Cu (purity at least 99.9%, 600 K) was studied experimentally, and its thermal conductivity equals 3.83 W/(cm K).

GaN was studied experimentally, and its thermal conductivity equals 1.95 W/(cm K).

As measured, Al2SiO4F2 (topaz, natural Brazil topaz, some OH may replace F, along b, 356.4 K) is found to have a thermal conductivity of 0.163 W/(cm K).

As measured, Al (99.996% pure, 273 K) is found to have a thermal conductivity of 2.4 W/(cm K).